Values from experiment

Measurements on Sn (limit as T approaches 0 K) yield a Debye temperature of 199 K. By experiment, one obtains for Ga (α, calorimetric) a Debye temperature of 325 K. By experiment, one obtains for Ti2AlC0.5N0.5 (211 MAX phase, elastic) a Debye temperature of 738 K. Measurements on Na (Im-3m, bcc) yield a Debye temperature of 157 K. By experiment, one obtains for Fe (from elastic constants at ordinary temperatures, elastic) a Debye temperature of 484 K. By experiment, one obtains for (Mo0.6Ru0.4)82B18 (amorphous, metallic glass, calorimetric) a Debye temperature of 286 K. By experiment, one obtains for Bi2Sr2CaCu2O8 (polycrystal, multi-crystal sample, calorimetric) a Debye temperature of 240 K. Measurements on Ti0.7Ta0.3S2 (powder, from T^3 term, counting one atom per formula unit, calorimetric) yield a Debye temperature of 190 K. Measurements on Zn yield a Debye temperature of 319.7 K. Measurements on NaCl (Fm-3m, NaCl type, calorimetric) yield a Debye temperature of 288 K. By experiment, one obtains for Os (low-temperature value) a Debye temperature of 500 K. By experiment, one obtains for Mn (α, elastic, 0 K) a Debye temperature of 485 K. Measurements on Ti0.957Mo0.043 (ω, calorimetric) yield a Debye temperature of 420 K. By experiment, one obtains for In (polycrystal) a Debye temperature of 111.2 K. Measurements on Th (low-temperature limit, calorimetric, 0 K) yield a Debye temperature of 170 K. By experiment, one obtains for SmS (Fm-3m, NaCl type, diffraction, 298 K) a Debye temperature of 155 K.